{"formula": "Na2CeO3 (Fm-3m, disordered NaCl type)", "source": "experimental", "unit cell": "a = 4.82 Å"}
{"formula": "Pt2Ge (C22)", "source": "experimental", "unit cell": "a = 6.67 Å, c = 3.52 Å"}